- KCl: static permittivity (measured) 4.6
- Al2O3 (α, at 1 MHz, in the basal plane, 298 K): static permittivity (measured) 9.3
- Ge (n-type, 20 ohm cm, at 61 GHz, 300 K): static permittivity (measured) 16
- AlN (microwave frequency): static permittivity (measured) 9
- PbZr0.58Ti0.42O3 (film, rhombohedral perovskite, sputtered film annealed at 550 C): static permittivity (measured) 800
- Ta2O5 (film, 16 nm film): static permittivity (measured) 15
- Pb(Mg0.2133Nb0.4267Ti0.36)O3 (ceramic, poled ceramic, eps33): static permittivity (measured) 5100
- Ba3ZnNb2O9 (ceramic, perovskite, microwave frequency): static permittivity (measured) 40